Experimental results

Experiment gives Ru (hexagonal) a density of 12.4 g/cm³. Experiments find that SiO2 (amorphous, film, epitaxial deposition process) has a density of 2.3 g/cm³.